Experimental results

[experimental] ZrC: density = 6.46 g/cm³
[experimental] SrCdGeS4 (orthorhombic, X-ray density): density = 3.908 g/cm³
[experimental] Zn3P2 (300 K): density = 4.54 g/cm³
[experimental] Pb (hydrogen-reduced from oxide and hammered, 293 K): density = 11.336 g/cm³
[experimental] VC (Fm-3m, cubic B1, calculated from lattice constant): density = 5.71 g/cm³
[experimental] GaAs (F-43m, sphalerite): density = 5.4 g/cm³
[experimental] Fe50Ni30P14B6 (amorphous): density = 7.42 g/cm³
[experimental] Gd0.33TaO3 (perovskite, from unit-cell volume): density = 8.012 g/cm³
[experimental] SiC (ceramic, hot-pressed, 0% porosity): density = 3.2 g/cm³
[experimental] CdO (monteponite): density = 8.15 g/cm³
[experimental] Gd (P63/mmc, hcp, 298 K): density = 7.895 g/cm³
[experimental] RbAg4I5: density = 5.4 g/cm³